By experiment, one obtains for Pd0.973Ni0.027 (approximate) a Curie temperature of 5 K.

Measurements on CoS2 (cattierite) yield a Curie temperature of 110 K.

Measurements on Gd0.139Er0.861Al2 yield a Curie temperature of 40 K.

By experiment, one obtains for Mn3GaC0.9N0.1 a Curie temperature of 223 K.

Measurements on Dy1.111Fe4B4 yield a Curie temperature of 9 K.

By experiment, one obtains for Fe0.814V0.186 a Curie temperature of 1056 K.

Measurements on Fe1.4Mn0.6NiSn (polycrystal, annealed ribbon, nominal composition) yield a Curie temperature of 578 K.

By experiment, one obtains for Gd6(Mn0.6Fe0.4)23 a Curie temperature of 120 K.

Measurements on Nd0.5Ca0.15Sr0.35MnO3 (Imma, polycrystal, charge ordering below 110 K) yield a Curie temperature of 218 K.

Measurements on La0.8K0.1Na0.1MnO3 yield a Curie temperature of 330 K.

Measurements on Li0.5Fe1.5RhO4 yield a Curie temperature of 580 K.

Measurements on EuO0.9F0.1 (polycrystal, composition approximate) yield a Curie temperature of 66 K.

Measurements on Pt0.9Co0.1 (approximate) yield a Curie temperature of 210 K.

Measurements on Ni0.706Pt0.294 (polycrystal, annealed at 1273 K, slowly cooled; magnetic transition point) yield a Curie temperature of 353 K.

By experiment, one obtains for Eu0.85La0.15S a Curie temperature of 23.8 K.

Measurements on Fe2O3 (γ) yield a Curie temperature of 856 K.

Measurements on (Fe0.40Ni0.60)75P16B6Al3 (amorphous) yield a Curie temperature of 365 K.

Measurements on NiTiF6(H2O)6 (R-3) yield a Curie temperature of 0.14 K.

By experiment, one obtains for Ba2Ni2Fe12O22 (Y-type hexaferrite) a Curie temperature of 663 K.

By experiment, one obtains for MgFeAlO4 (Fd-3m, spinel) a Curie temperature of 243 K.

Measurements on MnFe0.86Co0.09P0.51Si0.45B0.04 (from heating curve in 1 T, first-order transition) yield a Curie temperature of 304 K.

Measurements on NdMnSi2 (Cmcm, TbFeSi2 type, Mn sublattice, Nd orders at 40 K) yield a Curie temperature of 441 K.

By experiment, one obtains for Ni52Mn25Ga23 (martensite, martensite phase, extrapolated spontaneous magnetisation) a Curie temperature of 333.5 K.

Measurements on TbTiFe11 yield a Curie temperature of 556 K.

Measurements on YFe10.5V1.5N (I4/mmm, ThMn12 type) yield a Curie temperature of 793 K.

Measurements on MgFe2O4 (sample I) yield a Curie temperature of 588 K.

By experiment, one obtains for Ba2FeMoO6 (ordered perovskite, ferrimagnetic Néel temperature) a Curie temperature of 351 K.

By experiment, one obtains for PrRu2Si2 a Curie temperature of 14 K.

By experiment, one obtains for La1.7Bi0.3CoMnO6 (double perovskite) a Curie temperature of 205 K.

By experiment, one obtains for La0.4Sr0.6MnO3 (ceramic, approximate; antiferromagnetic ground state at lower temperature) a Curie temperature of 267 K.

Measurements on Fe2P yield a Curie temperature of 225 K.

By experiment, one obtains for FeV2O4 (polycrystal, spinel, approximate; ferrimagnetic transition, coincides with tetragonal-to-orthorhombic transition) a Curie temperature of 110 K.